Measured properties

Task: give the experimental result for Si (slow component, for Pm, 1003 to 1543 K).
Answer: diffusion prefactor D0 7.5e-09 cm²/s

Task: give the experimental result for Ni (dilute solution, for Co, 1123 to 1533 K).
Answer: diffusion prefactor D0 1 cm²/s

Task: give the experimental result for Pb (chemical diffusion, 0.53 at% Tl, for Tl, 533 to 588 K).
Answer: diffusion prefactor D0 1.03 cm²/s

Q: What diffusion prefactor D0 has been measured for NiAl2O4 (for Fe)?
A: 1.33 cm²/s.

Task: give the experimental result for BeO (for Be, 1423 to 2073 K).
Answer: diffusion prefactor D0 0.00249 cm²/s

Task: give the experimental result for Si (interstitial diffusion, intrinsic Si, for Mn, 287 to 363 K).
Answer: diffusion prefactor D0 0.0024 cm²/s

Task: give the experimental result for NaF (for K, 853 to 1003 K).
Answer: diffusion prefactor D0 0.8 cm²/s

Task: give the experimental result for Ni0.8Au0.2 (for Ni, 1213 to 1272 K).
Answer: diffusion prefactor D0 0.05 cm²/s

Q: What diffusion prefactor D0 has been measured for GaAs (for S)?
A: 4000 cm²/s.

Q: What diffusion prefactor D0 has been measured for Pb (225 C to melting point, for Cu)?
A: 0.0079 cm²/s.

Task: give the experimental result for NaBr (for Na, 698 to 973 K).
Answer: diffusion prefactor D0 0.67 cm²/s

Task: give the experimental result for GaAs (for S, 1173 to 1473 K).
Answer: diffusion prefactor D0 0.0185 cm²/s

Q: What diffusion prefactor D0 has been measured for Fe (bcc, for N)?
A: 0.007 cm²/s.

Q: What diffusion prefactor D0 has been measured for PbTe (1e+17 carriers per cm³, p-type, for Sn)?
A: 0.03 cm²/s.

Q: What diffusion prefactor D0 has been measured for PbSe (1e+18 carriers per cm³, for Sn)?
A: 1.2e-06 cm²/s.

Q: What diffusion prefactor D0 has been measured for Ti (Im-3m, polycrystal, β, lower-energy term of two listed, for Sn, 1223 to 1873 K)?
A: 0.00038 cm²/s.

Task: give the experimental result for Zr (α, for Cu, along c, 888 to 1132 K).
Answer: diffusion prefactor D0 0.4 cm²/s

Task: give the experimental result for Nb (bcc, for C).
Answer: diffusion prefactor D0 0.004 cm²/s

Task: give the experimental result for AlSb (F-43m, zincblende, for Sb).
Answer: diffusion prefactor D0 1 cm²/s

Q: What diffusion prefactor D0 has been measured for Co (fcc, for Co, 944 to 1743 K)?
A: 2.54 cm²/s.

Q: What diffusion prefactor D0 has been measured for Fe (Im-3m, α, ferromagnetic, for Ni, 873 to 953 K)?
A: 1.4 cm²/s.

Q: What diffusion prefactor D0 has been measured for Ge (for Te, 1043 to 1173 K)?
A: 5.6 cm²/s.

Q: What diffusion prefactor D0 has been measured for GaP (component II, for Au, 1373 to 1523 K)?
A: 20 cm²/s.

Q: What diffusion prefactor D0 has been measured for Ta (for D)?
A: 0.00049 cm²/s.